Measured properties

As measured, Xe (solid, at triple point) is found to have a heat of fusion of 2.295 kJ/mol.

CdI2 was studied experimentally, and its heat of fusion equals 20.71 kJ/mol.

As measured, V (Im-3m, bcc) is found to have a heat of fusion of 21.5 kJ/mol.

InCl was studied experimentally, and its heat of fusion equals 21.3 kJ/mol.

TeO2 was studied experimentally, and its heat of fusion equals 29 kJ/mol.

Na2SO4 was studied experimentally, and its heat of fusion equals 23.3 kJ/mol.

As measured, K (bcc) is found to have a heat of fusion of 2.39 kJ/mol.

Na was studied experimentally, and its heat of fusion equals 2.601 kJ/mol.

Xe (solid) was studied experimentally, and its heat of fusion equals 2.297 kJ/mol.

As measured, TlCl is found to have a heat of fusion of 16.53 kJ/mol.

S was studied experimentally, and its heat of fusion equals 1.715 kJ/mol.

K was studied experimentally, and its heat of fusion equals 2.318 kJ/mol.

MoO3 was studied experimentally, and its heat of fusion equals 48.91 kJ/mol.

As measured, Na3AlF6 (β) is found to have a heat of fusion of 115.6 kJ/mol.

As measured, TeO2 (tetragonal) is found to have a heat of fusion of 29.1 kJ/mol.

Tl was studied experimentally, and its heat of fusion equals 4.08 kJ/mol.

ZnCl2 was studied experimentally, and its heat of fusion equals 10.25 kJ/mol.

As measured, Na2Si2O5 is found to have a heat of fusion of 29 kJ/mol.

Tl2S (trigonal) was studied experimentally, and its heat of fusion equals 12.55 kJ/mol.

As measured, Li4SiO4 (incongruent melting) is found to have a heat of fusion of 31.1 kJ/mol.

As measured, GeO2 (crystal I) is found to have a heat of fusion of 17.2 kJ/mol.

KNO3 (R-3m, β, trigonal) was studied experimentally, and its heat of fusion equals 9.62 kJ/mol.

As measured, O2 (solid) is found to have a heat of fusion of 0.4451 kJ/mol.

CdSb was studied experimentally, and its heat of fusion equals 32.05 kJ/mol.

As measured, Pr is found to have a heat of fusion of 6.904 kJ/mol.

As measured, MgGa is found to have a heat of fusion of 15.53 kJ/mol.

As measured, BiBr3 is found to have a heat of fusion of 21.34 kJ/mol.

As measured, Mg2Si (Fm-3m, fluorite) is found to have a heat of fusion of 85.5 kJ/mol.

InBr was studied experimentally, and its heat of fusion equals 24 kJ/mol.

As measured, AsF3 is found to have a heat of fusion of 10 kJ/mol.

As measured, Li (Im-3m, bcc) is found to have a heat of fusion of 3.01 kJ/mol.

K2Cr2O7 was studied experimentally, and its heat of fusion equals 40.39 kJ/mol.